Laboratory data

| formula | bond length [Å], measured |
|---|---|
| UFe2Ge2 (I4/mmm, ThCr2Si2 type, for U-Fe) | 3.2 |
| CuAsS (lautite, for Cu-As) | 2.4 |
| CuSO4(H2O)5 (water H2O(8), first H, for O-H) | 0.96 |
| LaC2 (for C-C) | 1.3 |
| MnSn(OH)6 (Pn-3, for Sn-O) | 2.1 |
| Mg(BH4)2(NH3)2(NH3BH3) (P4bm, tetragonal P4bm, for Mg-N) | 2.1 |
| ErFeO3 (Pnma, shortest rare earth-O distance, for Er-O) | 2.2 |
| Cs2CuBr4 (Pnma, orthorhombic, Br(3) site, for Cu-Br) | 2.4 |
| FeOCl (Pmmn, for Fe-O) | 2 |
| ZnCl2 (amorphous, for Zn-Cl) | 2.3 |
| CaAlBO4 (Ccc2, mean distance in coordination polyhedron, for Al-O) | 1.7 |
| Cs5Mo21Se23 (P63/m, shortest Cs-Se distance, Cs(3)-Se(2), for Cs-Se) | 3.6 |